Experimental results

| compound | refractive index, experimental |
|---|---|
| Fe2(SO4)3(H2O)9 (at 589 nm, coquimbite, along c) | 1.557 |
| GeO2 (at 589 nm, quartz-like, greatest principal value) | 1.735 |
| CH (amorphous, film, diamondlike carbon, a-C:H, H/C 1.0, dual ion beam CH4) | 2.46 |
| NaCl (typical value) | 1.544 |
| ZnS (F-43m, at 3000 nm, zincblende) | 2.26 |
| Co(ClO4)2(H2O)6 (at 589 nm, in the basal plane) | 1.51 |
| NaBePO4 (P21/c, at 671 nm, beryllonite, Li line, least principal value) | 1.5492 |
| AgCl (at 10000 nm, cubic, 298 K) | 1.9803 |